Experimental results

Task: give the experimental result for ThO2 (Fm-3m, at 589 nm, thorianite).
Answer: refractive index 2.2

Task: give the experimental result for KH2AsO4 (at 589 nm, tetragonal, along c, 298 K).
Answer: refractive index 1.5179

Task: give the experimental result for Zn2Pb4(SiO4)(Si2O7)(SO4) (P21, at 589 nm, queitite, least principal value).
Answer: refractive index 1.899

Q: What refractive index has been measured for K0.6Na0.4AlSi3O8 (C2/m, at 589 nm, sanidine, zoned natural crystal, greatest principal value)?
A: 1.529.